Values from experiment

FeS (298 K) was studied experimentally, and its standard entropy equals 60.32 J/(mol K).
As measured, K2SiO3 (orthorhombic, 298 K) is found to have a standard entropy of 146.1 J/(mol K).
As measured, I2 (298 K) is found to have a standard entropy of 111 J/(mol K).
As measured, Ag2SO4 (298 K) is found to have a standard entropy of 199.9 J/(mol K).